Reported measurements

compound, source, standard entropy [J/(mol K)]
NaH2PO4 (298 K), measured, 128